[experimental] Cu: unit cell = a = 3.6 Å
[experimental] Ti (hexagonal): unit cell = a = 2.951 Å, c = 4.685 Å
[experimental] Zr2InC (P63/mmc): unit cell = a = 3.34 Å, c = 14.91 Å
[experimental] Na2CuB3P2O11(OH)(H2O)0.67 (hexagonal): unit cell = a = 11.554 Å, c = 12.314 Å
[experimental] La2SrCu2O6: unit cell = a = 3.86 Å, c = 19.89 Å
[experimental] CsPbBr3 (perovskite-type): unit cell = a = 5.874 Å
[experimental] PdBi2 (froodite, α): unit cell = a = 12.75 Å, b = 4.29 Å, c = 5.67 Å
[experimental] ZrO2 (powder, cotunnite (Ortho II), quenched from 20 GPa and 1000 °C, 298 K): unit cell = a = 5.581 Å, b = 3.331 Å, c = 6.474 Å
[experimental] InSb (F-43m, zincblende, 298 K): unit cell = a = 6.474 Å
[experimental] Ca2Al(OH)6Cl0.5(SO4)0.25(H2O)2.5 (R-3, Kuzel's salt): unit cell = a = 5.751 Å, c = 50.419 Å
[experimental] Pt2Sn3 (hexagonal): unit cell = a = 4.334 Å, c = 12.96 Å
[experimental] Tb5Si2Ge2 (powder, monoclinic Gd5Si2Ge2 type, P112_1/a setting, unique axis c): unit cell = a = 7.526 Å, b = 14.681 Å, c = 7.714 Å
[experimental] Fe (Fm-3m, γ, fcc, 295 K): unit cell = a = 3.591 Å
[experimental] Ti4AlN3 (hexagonal): unit cell = a = 2.988 Å
[experimental] Gd3I3Si (I4132): unit cell = a = 12.052 Å
[experimental] K2TiF6: unit cell = a = 5.72 Å, c = 4.66 Å
[experimental] Cs2LiYBr6 (Fm-3m, elpasolite (cubic K2NaAlF6 type)): unit cell = a = 11.047 Å
[experimental] Bi2WO6 (powder): unit cell = a = 5.436 Å, b = 16.433 Å, c = 5.458 Å
[experimental] Cu3Ge (ε): unit cell = a = 2.65 Å, b = 4.55 Å, c = 4.2 Å
[experimental] CoFe0.6Ga1.4O4 (Fd-3m, spinel): unit cell = a = 8.343 Å
[experimental] Nd(Co0.89Fe0.11)9Si2 (I41/amd, polycrystal, BaCd11-derived tetragonal, along c): unit cell = c = 6.36 Å
[experimental] Nd (hexagonal): unit cell = a = 3.659 Å, c = 11.799 Å
[experimental] Kr (Fm-3m, fcc): unit cell = a = 5.705 Å
[experimental] Sn3Pb6Sb3FeS16 (potosiite, pseudo-tetragonal subcell, triclinic): unit cell = c = 17.28 Å